By experiment, one obtains for Re (for Re-Re, 298 K) a bond length of 2.741 Å. Measurements on CoHg(SCN)4 (for Co-N) yield a bond length of 1.926 Å. Measurements on K2Mo8O16 (Mo(2)-O(4), regular clusters, for Mo-O) yield a bond length of 2.13 Å. Measurements on Cu(NH3)4(NO2)2 (short equatorial bonds of elongated CuN6 octahedron, for Cu-N) yield a bond length of 1.99 Å. By experiment, one obtains for Gd18Co82 (amorphous, sputtered, for Co-Co) a bond length of 2.47 Å. Measurements on PdTe (NiAs type, for Pd-Te) yield a bond length of 2.78 Å. By experiment, one obtains for K8Nb7P7O39 (P-1, shortest at Nb7 site, average structure of modulated phase, for Nb-O, 293 K) a bond length of 1.769 Å. By experiment, one obtains for Ni3S4 (Fd-3m, polydymite, octahedral site, for Ni-S) a bond length of 2.274 Å. By experiment, one obtains for (NH4)2SO4 (paraelectric, N(2)-H(6), for N-H, 298 K) a bond length of 0.99 Å. Measurements on Zr70Pd30 (amorphous, for Zr-Zr) yield a bond length of 3.2 Å. Measurements on Rb2Pd(CN)4(H2O) (Pnna, mean, for C-N) yield a bond length of 1.13 Å. Measurements on PbVO3 (P4mm, powder, tetragonal perovskite, short apical V-O1 bond, for V-O) yield a bond length of 1.677 Å. Measurements on BiVO4 (I41/a, tetragonal scheelite type, for V-O) yield a bond length of 1.73 Å. By experiment, one obtains for CrSb2 (Pnnm, powder, marcasite, for Cr-Sb, 298 K) a bond length of 2.69 Å. Measurements on CuSmO2 (R-3m, delafossite, for Cu-O) yield a bond length of 1.88 Å. By experiment, one obtains for Ti (P63/mmc, α (hcp), derived from lattice constants, for Ti-Ti, 293 K) a bond length of 2.8939 Å.